MoGe2 is a metallic conductor, and has no bandgap.

Eg(Ba3Ge2O4Te3) = 2.08 eV.